Consider Li2Nd2Ti3O10, which has a band gap of approximately 3.65 eV. Li4GeS4 (E_g = 4.13 eV) is a wide-gap material.